Eg(Pb9Sb8S21) = 1.5 eV.

Eg(TlS2) = 1.4 eV.

Sm2Ti2S2O5 is a semiconductor with a bandgap of 2.0 eV.

YMo6S8 is a metal (Eg = 0 eV).